BCl3 (P63/m, BCl3 type, for B-Cl) was studied experimentally, and its bond length equals 1.76 Å.